compound	density (experimental) [g/cm³]
CaTiO3 (P21/m, perovskite, monoclinic cell)	4.1
Ca(UO2)2V2O8(H2O)8 (tyuyamunite, orthorhombic)	3.6
Mn3(PO4)B(OH)6 (seamanite, specific gravity)	3.1
Ga2Te5	5.8